{"formula": "CrO3", "source": "experimental", "melting point [°C]": 196}
{"formula": "K2BaCl4", "source": "experimental", "melting point [°C]": 661}
{"formula": "Au", "source": "experimental", "melting point [°C]": 1075}
{"formula": "Na3GaF6 (α)", "source": "experimental", "melting point [°C]": 960}